LiNbO3 (at 633 nm, r222 (r22), unclamped, absolute value, congruent, 298 K) | measured | Pockels coefficient 6.6 pm/V
LiNbO3 (at 633 nm, r51, unclamped, static field) | measured | Pockels coefficient 32.6 pm/V
KH2PO4 (at 633 nm, r63, 1 MHz to 1 THz) | measured | Pockels coefficient 10.6 pm/V
SiO2 (at 500 nm, quartz, r11, unclamped (low frequency)) | measured | Pockels coefficient -0.47 pm/V
Ba0.7Sr0.3TiO3 (film, linear coefficient r, field decreasing) | measured | Pockels coefficient 230 pm/V
SiO2 (at 630 nm, r11, uniaxial crystal) | measured | Pockels coefficient 0.29 pm/V
Ba2NaNb5O15 (at 633 nm, r23) | measured | Pockels coefficient 13 pm/V
KH2PO4 (r36, unclamped, point group -42m) | measured | Pockels coefficient 10.2 pm/V
Ag3AsS3 (at 633 nm, r22, high frequency, clamped) | measured | Pockels coefficient 1.1 pm/V
GaAs (at 1000 nm, r41) | measured | Pockels coefficient 1.2 pm/V
CdS (at 633 nm, hexagonal, point group 6mm, r51) | measured | Pockels coefficient 1.6 pm/V
NH4H2PO4 (r63, clamped (high frequency)) | measured | Pockels coefficient 5.5 pm/V
La3Ga5.5Nb0.5O14 (r25 (r231), unclamped, 298 K) | measured | Pockels coefficient 0.85 pm/V
Ba0.77Ca0.23TiO3 (at 514 nm, r113 (r13), 298 K) | measured | Pockels coefficient 36 pm/V
Ba2NaNb5O15 (r42, unclamped (low frequency), 298 K) | measured | Pockels coefficient 92 pm/V
LiNbO3 (at 633 nm, trigonal, r51) | measured | Pockels coefficient 28 pm/V
SiO2 (point group 32, r11, clamped) | measured | Pockels coefficient 0.23 pm/V
LiTaO3 (at 633 nm, r51, high frequency (clamped)) | measured | Pockels coefficient 20 pm/V
NH4H2PO4 (at 633 nm, r63, unclamped) | measured | Pockels coefficient 8.3 pm/V
KH2PO4 (r63) | measured | Pockels coefficient 9.7 pm/V
KH2PO4 (tetragonal, point group -42m, r63, clamped, magnitude (sign negative)) | measured | Pockels coefficient 8.15 pm/V
Sr0.75Ba0.25Nb2O6 (effective rc, unclamped) | measured | Pockels coefficient 1410 pm/V
CsH2AsO4 (tetragonal, r63, unclamped (low frequency)) | measured | Pockels coefficient 18.2 pm/V
LiIO3 (at 633 nm, r33) | measured | Pockels coefficient 6.4 pm/V